Reported measurements

Q: What cohesive energy has been measured for Ag (enthalpy of atomization at 298 K, 298 K)?
A: 289 kJ/mol.

Task: give the experimental result for B (enthalpy of atomization at 25 °C, 298 K).
Answer: cohesive energy 565 kJ/mol

Task: give the experimental result for W (bcc).
Answer: cohesive energy 835.5 kJ/mol

Q: What cohesive energy has been measured for Pd (atomisation enthalpy at 298 K, 298 K)?
A: 376.6 kJ/mol.

Q: What cohesive energy has been measured for Zn (sublimation enthalpy at 25 C, 298 K)?
A: 131 kJ/mol.

Task: give the experimental result for Zn (standard enthalpy of atomization).
Answer: cohesive energy 130.4 kJ/mol

Q: What cohesive energy has been measured for Yb (sublimation enthalpy to monatomic gas at 298 K, 298 K)?
A: 152.3 kJ/mol.

Q: What cohesive energy has been measured for Rb (Im-3m, bcc)?
A: 82.9 kJ/mol.

Q: What cohesive energy has been measured for Ba (sublimation enthalpy to monatomic gas at 298 K, 298 K)?
A: 180 kJ/mol.

Task: give the experimental result for Sm (atomisation enthalpy at 298 K, 298 K).
Answer: cohesive energy 207 kJ/mol

Q: What cohesive energy has been measured for In (enthalpy of atomisation at 298.15 K, 298.15 K)?
A: 243.3 kJ/mol.

Q: What cohesive energy has been measured for Pt (enthalpy of atomization at 298 K, 298 K)?
A: 566 kJ/mol.

Task: give the experimental result for Ir (atomisation enthalpy at 298 K from standard-state element, 298 K).
Answer: cohesive energy 669 kJ/mol

Task: give the experimental result for W (bcc, heat of sublimation).
Answer: cohesive energy 850.8 kJ/mol

Q: What cohesive energy has been measured for Sb (atomisation enthalpy at 298 K, 298 K)?
A: 264.4 kJ/mol.

Q: What cohesive energy has been measured for S (sublimation enthalpy at 298 K, 298 K)?
A: 277.2 kJ/mol.

Task: give the experimental result for Am (atomisation enthalpy at 298 K from standard-state element, 298 K).
Answer: cohesive energy 284 kJ/mol

Task: give the experimental result for Tl (P63/mmc, hcp, standard enthalpy of atomisation).
Answer: cohesive energy 179.9 kJ/mol

Task: give the experimental result for Fe (formation enthalpy of gaseous atoms at 25 C, 298 K).
Answer: cohesive energy 416 kJ/mol

Q: What cohesive energy has been measured for In (distorted ccp, standard enthalpy of atomisation, 298 K)?
A: 243 kJ/mol.

Task: give the experimental result for Se (enthalpy of formation of monatomic gas at 298 K, 298 K).
Answer: cohesive energy 223.4 kJ/mol

Task: give the experimental result for Ti (enthalpy of atomisation).
Answer: cohesive energy 470 kJ/mol

Task: give the experimental result for Al (standard enthalpy of atomization at 25 C, most stable form, 298 K).
Answer: cohesive energy 314 kJ/mol

Q: What cohesive energy has been measured for Au (sublimation enthalpy)?
A: 368 kJ/mol.

Task: give the experimental result for Yb (0 K).
Answer: cohesive energy 153 kJ/mol

Q: What cohesive energy has been measured for Y (enthalpy of atomisation at 298 K, 298 K)?
A: 424.7 kJ/mol.

Q: What cohesive energy has been measured for Gd (enthalpy of formation of monatomic gas)?
A: 398 kJ/mol.

Task: give the experimental result for Co (standard atomisation enthalpy).
Answer: cohesive energy 425 kJ/mol

Task: give the experimental result for Cs (sublimation enthalpy at 25 C, 298 K).
Answer: cohesive energy 78.78 kJ/mol

Task: give the experimental result for Rb (extrapolated to the melting point).
Answer: cohesive energy 76 kJ/mol

Q: What cohesive energy has been measured for Nb (standard atomisation enthalpy at 298 K, 298 K)?
A: 721 kJ/mol.

Task: give the experimental result for Ir (Fm-3m, fcc, sublimation enthalpy at 298 K, 298 K).
Answer: cohesive energy 665.3 kJ/mol